Experimental results

- GaAs (low concentration limit, for Mg): diffusion prefactor D0 (measured) 0.026 cm²/s
- Ti (polycrystal, beta, high-energy term of two-exponential fit, for V, 1173 to 1818 K): diffusion prefactor D0 (measured) 1.4 cm²/s
- InAs (for Sn): diffusion prefactor D0 (measured) 2e-06 cm²/s
- In (tetragonal, for In, in the basal plane, 312 to 417 K): diffusion prefactor D0 (measured) 3.7 cm²/s
- Ge (for O, 773 to 1073 K): diffusion prefactor D0 (measured) 0.17 cm²/s
- Fe0.872Cr0.128 (α, for Cr, 1173 to 1473 K): diffusion prefactor D0 (measured) 1.3 cm²/s
- Fe0.905O (52.5 at% O, for Fe, 973 to 1373 K): diffusion prefactor D0 (measured) 0.014 cm²/s
- Th (Fm-3m, α (fcc), for C): diffusion prefactor D0 (measured) 0.027 cm²/s
- Sb (for Sb, along c, 773 to 893 K): diffusion prefactor D0 (measured) 22.1 cm²/s
- ZnSe (for Cr): diffusion prefactor D0 (measured) 0.026 cm²/s
- Mg2SiO4 (olivine, for Ca, along [001]): diffusion prefactor D0 (measured) 72 cm²/s
- MgO (for Ca, 1063 to 2123 K): diffusion prefactor D0 (measured) 0.00089 cm²/s
- YbPO4 (I41/amd, zircon structure, 3He, synthetic, for He): diffusion prefactor D0 (measured) 376 cm²/s
- Ni (dilute solute, for Mn): diffusion prefactor D0 (measured) 7.5 cm²/s
- Be (polycrystal, for S, 1328 to 1473 K): diffusion prefactor D0 (measured) 11 cm²/s
- Al (chemical diffusion, dilute, for He): diffusion prefactor D0 (measured) 3 cm²/s
- Cu0.52Zn0.48 (for Sb, 624 to 867 K): diffusion prefactor D0 (measured) 0.08 cm²/s
- NiAl (β, for In, 1273 to 1673 K): diffusion prefactor D0 (measured) 0.00398 cm²/s
- Mg (for Mg, 733 to 903 K): diffusion prefactor D0 (measured) 1.01 cm²/s
- TiAl (γ, 53-56 at.% Al, for Ti): diffusion prefactor D0 (measured) 0.0143 cm²/s
- Zr (polycrystal, α, for Ta, 973 to 1073 K): diffusion prefactor D0 (measured) 100 cm²/s
- Ge (interstitial mechanism, for Li): diffusion prefactor D0 (measured) 0.0025 cm²/s
- Ni0.4728Ga0.5272 (polycrystal, for Ni, 1083 to 1384 K): diffusion prefactor D0 (measured) 0.123 cm²/s
- Au (dilute, for Cu): diffusion prefactor D0 (measured) 0.105 cm²/s